Reported measurements

Experiment gives Al2BeC2 (hexagonal) a unit cell of a = 3.298 Å, c = 21.52 Å.
Experiments find that TbFeSi (P4/nmm, PbFCl type) has a unit cell of a = 3.984 Å, c = 6.751 Å.